Laboratory data

Er2Fe3Si5 (approximate) | experimental | Néel temperature 2.5 K